Researchers measured CdS (P63mc, wurtzite, heavy hole, along c) and found that its hole mass is 5 m_e. When NiO (p-type, lightly Li-doped, from transport) is measured, the hole mass is 6 m_e.